Reported measurements

compound	bulk modulus (measured) [GPa]
TiB2	237
Ce0.6Sm0.4O1.8 (powder, hybrid fluorite/C-type)	211
Si (Fd-3m, cubic diamond, 298 K)	98
(NH4)2TeBr6	12.5
FeSiO3 (adiabatic, 298 K)	109
Fe (293 K)	167.5
Sn	52.7
CuI	35.5
K (from cubic single-crystal elastic constants, 295 K)	3.3
LiTaO3 (trigonal, adiabatic, Hill average of single-crystal elastic constants, 298 K)	126.36
ZnS (F-43m, sphalerite, adiabatic)	75.2
Fe0.945O (wüstite, pressure derivative assumed 4)	157
NaCa2Mg4AlSi6Al2O22(OH)2 (C2/m, pargasite)	97
CuZn (adiabatic, 298 K)	116.2
Sr (isothermal)	12.1
ZnO (P63mc, zincite, adiabatic, constant electric field, 298 K)	142.6
Ti (300 K)	107.3
BaCuO2	114
CsAl(SeO4)2(H2O)12 (alum, from single-crystal elastic constants, 298 K)	16.5
KVO3 (linear P-V fit)	84.7
K0.5Rb0.5Cl (Fm-3m, rock salt, adiabatic, from single-crystal constants, 300 K)	16.9
Sn (I41/amd, β (body-centered tetragonal))	57
Mg2SiO4 (ringwoodite, adiabatic)	184
SiO2 (quartz, isothermal)	36.4